Reported measurements

In the laboratory, GaAs (resistivity 10^7 ohm cm) shows a breakdown field of 350 kV/cm.